Researchers measured SiO2 (amorphous, film, for O) and found that its activation energy of diffusion is 1.2 eV.
Researchers measured Fe (fcc, for Fe) and found that its activation energy of diffusion is 2.9 eV.
Researchers measured Hg0.8Cd0.2Te (fast component, independent of Hg pressure, for Cd, 673 to 763 K) and found that its activation energy of diffusion is 1.5 eV.
When GaSb (for Sb) is measured, the activation energy of diffusion is 3.5 eV.
When Si (low dopant concentration, for Si, 973 to 1573 K) is measured, the activation energy of diffusion is 4.9 eV.
When InAs (for Au, 873 to 1163 K) is measured, the activation energy of diffusion is 0.65 eV.
Researchers measured SiO2 (amorphous, vitreous, type I vitreous silica, for Na, 873 to 1273 K) and found that its activation energy of diffusion is 0.94 eV.
Researchers measured SiO2 (amorphous, for B) and found that its activation energy of diffusion is 3.5 eV.
When UO2 (annealed in H2 flow, for Xe) is measured, the activation energy of diffusion is 4 eV.
When Fe (α, bcc, for Fe) is measured, the activation energy of diffusion is 2.9 eV.
When ZnSe (powder, 0.10 atm zinc, for Zn, 993 to 1073 K) is measured, the activation energy of diffusion is 3.5 eV.
When Sn (tetragonal, for Sn, in the basal plane, 423 to 496 K) is measured, the activation energy of diffusion is 1 eV.
When Ag (for Ag) is measured, the activation energy of diffusion is 1.9 eV.
When Fe (α, 4.5-7.1 at% Si, for Si, 1368 to 1620 K) is measured, the activation energy of diffusion is 2.1 eV.
Researchers measured Si (effective diffusivity of interstitial Au, dislocated crystals, for Au, 1232 to 1563 K) and found that its activation energy of diffusion is 1.7 eV.
Researchers measured InSb (self-diffusion, for Sb) and found that its activation energy of diffusion is 4.3 eV.
Researchers measured InAs (for Zn) and found that its activation energy of diffusion is 1.2 eV.
When Si (self-interstitial contribution to self-diffusion only, derived from gold in-diffusion profiles via kick-out model, for Si, 1073 to 1373 K) is measured, the activation energy of diffusion is 4.8 eV.
Researchers measured ZnO (P63mc, wurtzite, for Zn, along c) and found that its activation energy of diffusion is 1.8 eV.
When Si (interstitial Cu, intrinsic diffusion without ion pairing, for Cu) is measured, the activation energy of diffusion is 0.18 eV.
Researchers measured Si (intrinsic (low dopant concentration), for Sb) and found that its activation energy of diffusion is 3.6 eV.
When Na (polycrystal, bcc, for Na) is measured, the activation energy of diffusion is 0.44 eV.
When W (Im-3m, bcc, self-diffusion, sum of vacancy formation and migration energies, for W) is measured, the activation energy of diffusion is 5.5 eV.
When Cu0.79Sb0.21 (β, for Cu, 773 to 923 K) is measured, the activation energy of diffusion is 0.45 eV.
When Si (for Sb, along [111], 1368 to 1653 K) is measured, the activation energy of diffusion is 4 eV.
When PbSiO3 (for Pb) is measured, the activation energy of diffusion is 2.6 eV.
When PbCl2 (for Pb, 455 to 543 K) is measured, the activation energy of diffusion is 1.6 eV.
When LiNbO3 (effective, proton exchange in benzoic acid, for H, along c) is measured, the activation energy of diffusion is 0.94 eV.
Researchers measured Si (vacancy mechanism contribution, for Si) and found that its activation energy of diffusion is 4.1 eV.
Researchers measured Nb (bcc, for Nb) and found that its activation energy of diffusion is 3.6 eV.
Researchers measured Pb (for Pb) and found that its activation energy of diffusion is 1.2 eV.
Researchers measured CdSe (chemical interdiffusion, Cd into CdSe, Cd-rich atmosphere, for Cd, 1173 to 1373 K) and found that its activation energy of diffusion is 4 eV.